Values from experiment

[lab-measured] Dy0.36Er0.24Gd0.4Co2 (F-43m, polycrystal, cubic C15 superstructure, superstructure cell, F-43m, 298 K): unit cell = a = 14.51 Å
[lab-measured] La2Co14B (P42/mnm, tetragonal, 298 K): unit cell = c = 12.01 Å
[lab-measured] SiO2 (tetragonal): unit cell = a = 4.97 Å, c = 6.95 Å
[lab-measured] K3C60 (powder, fcc): unit cell = a = 14.24 Å
[lab-measured] NH4NO3 (Pm-3m, G0_8 cubic, phase stable above 125.2 C): unit cell = a = 4.41 Å
[lab-measured] C24SbCl5 (stage 2 graphite intercalation compound, c-axis identity period (layer repeat)): unit cell = c = 12.72 Å
[lab-measured] CaC2 (cubic, pyrite-like, 750 K): unit cell = a = 5.88 Å
[lab-measured] Yb0.33TaO3 (monoclinic perovskite, monoclinic, gamma = 91.6 deg): unit cell = a = 3.79 Å, b = 3.8 Å, c = 7.7 Å